Measured properties

NaClO4 (Cmcm, orthorhombic) | measured | density 2.5 g/cm³
Hg2I2 (I4/mmm, moschelite, X-ray density from cell) | measured | density 7.75 g/cm³
Cu2S (chalcocite) | measured | density 5.793 g/cm³
Ti (α, hcp, 293 K) | measured | density 4.51 g/cm³
Na2Mg3Fe2Si8O22(OH)2 (magnesio-riebeckite) | measured | density 3.102 g/cm³
K2SnOCl4 | measured | density 2.928 g/cm³
Hg3(SO4)O2 (P3121, schuetteite, calculated from lattice constants) | measured | density 8.36 g/cm³
Mg2Al4Si5O18 | measured | density 2.5 g/cm³
CuBr (cubic) | measured | density 5.05 g/cm³
Be3Al2Si6O18 (beryl (emerald), from specific gravity, gemstone) | measured | density 2.67 g/cm³
Na2SiO3(H2O)5 (triclinic) | measured | density 1.749 g/cm³
Li2O2 (hexagonal) | measured | density 2.297 g/cm³
Ag5SbS4 (stephanite, natural mineral, specific gravity) | measured | density 6.271 g/cm³
Ce (γ, 298 K) | measured | density 6.768 g/cm³
K (Im-3m, bcc) | measured | density 0.86 g/cm³
Np (β, tetragonal) | measured | density 19.379 g/cm³
Mg2Sn (298 K) | measured | density 3.53 g/cm³
Ca2P2O7 (P21/c, α, X-ray density) | measured | density 2.95 g/cm³
ZnCr2S4 (Fd-3m, kalininite) | measured | density 4.04 g/cm³
NiTe2 (melonite) | measured | density 7.72 g/cm³
Co | measured | density 8.79 g/cm³
Mn7SbAsO12 (Imma, manganostibite) | measured | density 4.949 g/cm³
AcF3 | measured | density 7.88 g/cm³
Cu (hard-drawn, 293 K) | measured | density 8.89 g/cm³